Experimental results

composition & method & refractive index \\
\hline
FeGe(OH)6 (at 589 nm, tetragonal, single value) & experiment & 1.7 \\
NH4Fe(SO4)2(H2O)12 (at 589 nm, cubic) & experiment & 1.5 \\
Cu2(OH)3Cl (at 589 nm, atacamite, middle principal value) & experiment & 1.9 \\
Pb2(CrO4)O (C2/m, at 671 nm, phoenicochroite, greatest principal value) & experiment & 2.6 \\
CaSiO3 (at 589 nm, wollastonite-2M, middle principal value) & experiment & 1.6 \\
TiO2 (I41/amd, at 266 nm, anatase, bulk, in the basal plane, 298 K) & experiment & 3.2 \\
Ca0.8Fe1.2Si2O6 (at 589 nm, clinopyroxene, greatest principal value) & experiment & 1.8 \\
HgO (at 671 nm, montroydite, lithium line, least principal value) & experiment & 2.4 \\